Experimental results

In the laboratory, GdRh4B4 (P42/nmc, CeCo4B4 type) shows a unit cell of a = 5.309 Å, c = 7.417 Å.

According to lab measurements, GeBi4Te7 (trigonal) has a unit cell of a = 4.351 Å.